Laboratory data

## (Bi0.5Na0.5)0.94Ba0.06TiO3 (ceramic, poled, free (constant stress), eps33)
Experimental results
static permittivity: 580

## ZnS
Experimental results
static permittivity: 8.393

## CdGeAs2 (amorphous)
Experimental results
static permittivity: 18.2

## BeO (ceramic, nominally 99.5% pure, at 1 kHz, 298 K)
Experimental results
static permittivity: 6.7